Measured properties

formula	melting point (experimental) [K]
Pr2O3 (cubic)	2570
ZrC (congruent maximum, at carbon fraction 0.45)	3710
Zn (hcp)	693
CuBr (cubic (B23))	760
Tl	580.5
SiO2	1980
Mg3Nd2(NO3)12(H2O)24 (congruent, tetracosahydrate)	382.2
Nd2O3 (β)	2485
CdTlP3O9 (incongruent)	962
Tl	576.7
Zr	2116
SbCl3 (orthorhombic)	347